Reported measurements

Researchers measured Gd3Sc2Ga3O12 (garnet, 300 K) and found that its Young's modulus is 210 GPa. When Cu (298 K) is measured, the Young's modulus is 119 GPa. Researchers measured Ce and found that its Young's modulus is 28.44 GPa. Researchers measured Ti (polycrystal, isostatically pressed and sintered powder, 95-98% dense, 473 K) and found that its Young's modulus is 93.2 GPa. Researchers measured GeS2 (amorphous) and found that its Young's modulus is 20 GPa. When C (polycrystal, graphite, pyrolytic graphite, highly oriented, in the basal plane) is measured, the Young's modulus is 30.3 GPa. When NiAl (stoichiometric, along [110]) is measured, the Young's modulus is 190 GPa. When MnO (polycrystal, 298 K) is measured, the Young's modulus is 176 GPa. When AuSn4 (polycrystal) is measured, the Young's modulus is 71.1 GPa. When Ce (Fm-3m, fcc (A1)) is measured, the Young's modulus is 30.01 GPa. Researchers measured C (graphite, whisker, along its axis) and found that its Young's modulus is 710 GPa. Researchers measured B4C and found that its Young's modulus is 453 GPa. When Rb is measured, the Young's modulus is 2.34 GPa. Researchers measured Ba8Ni3.3Si42.7 (sample density 4.27 g/cm3, 298 K) and found that its Young's modulus is 140 GPa. When Ti (film, layer of graded coating) is measured, the Young's modulus is 140 GPa. Researchers measured Ti (298 K) and found that its Young's modulus is 106.4 GPa. When MgO (Fm-3m, NaCl type, along [100]) is measured, the Young's modulus is 247 GPa. When Ni (polycrystal, typical value, >99% purity, 298 K) is measured, the Young's modulus is 210 GPa. When PbTiO3 (tetragonal, a domain, in-plane polarization, along a) is measured, the Young's modulus is 71.9 GPa. When Al2O3 (polycrystal, tensile modulus of commercial fibre, >99% Al2O3) is measured, the Young's modulus is 380 GPa. When SN (uncertainty 50%, along b) is measured, the Young's modulus is 21 GPa. Researchers measured C (diamond, along [111], 300 K) and found that its Young's modulus is 1160 GPa. When TiC is measured, the Young's modulus is 449.14 GPa. When Si3N4 (ceramic, hot isostatically pressed, mean over range, 300 to 1260 K) is measured, the Young's modulus is 310 GPa. Researchers measured BeO (ceramic, 298 K) and found that its Young's modulus is 310.5 GPa. When C (Fd-3m, diamond, isotropic aggregate average from single-crystal elastic constants, 298 K) is measured, the Young's modulus is 1099.6 GPa. Researchers measured Ag (fcc, minimum over crystal directions) and found that its Young's modulus is 43 GPa. Researchers measured Ag (fcc, hard-drawn metal) and found that its Young's modulus is 77.5 GPa. When Au (film) is measured, the Young's modulus is 57 GPa. When SiO2 (amorphous, Type IV, dry synthetic) is measured, the Young's modulus is 70 GPa. When Cu (polycrystal, 99.997% pure, cold-drawn rod, 298 K) is measured, the Young's modulus is 123 GPa. When Mg3Si2O5(OH)4 (chrysotile, natural asbestos fibre, along fibre axis) is measured, the Young's modulus is 162 GPa.